{"formula": "Mg65Cu25Gd10 (amorphous)", "source": "lab-measured", "shear modulus [GPa]": 19.3}
{"formula": "SiO2 (β-quartz, Hill average from single-crystal constants, 1000 K)", "source": "lab-measured", "shear modulus [GPa]": 40.83}
{"formula": "GaAs (torsional modulus of (001) crystal)", "source": "lab-measured", "shear modulus [GPa]": 60}
{"formula": "Al2O3 (R-3c, ceramic, α (corundum), 99.9% pure)", "source": "lab-measured", "shear modulus [GPa]": 162}
{"formula": "SiO2 (amorphous)", "source": "lab-measured", "shear modulus [GPa]": 30}
{"formula": "TiAl (γ)", "source": "lab-measured", "shear modulus [GPa]": 70.1}
{"formula": "CaMgSi2O6 (clinopyroxene, 298 K)", "source": "lab-measured", "shear modulus [GPa]": 74.6}
{"formula": "Nb (polycrystal, compact niobium, 293 K)", "source": "lab-measured", "shear modulus [GPa]": 38.2}
{"formula": "SiC (ceramic, armour-grade tile, density 3.155 g/cm3)", "source": "lab-measured", "shear modulus [GPa]": 164}
{"formula": "Fe (α, maximum over crystal directions)", "source": "lab-measured", "shear modulus [GPa]": 117}
{"formula": "Al (macroscopically isotropic)", "source": "lab-measured", "shear modulus [GPa]": 26.77}
{"formula": "Pb (typical value)", "source": "lab-measured", "shear modulus [GPa]": 5.5}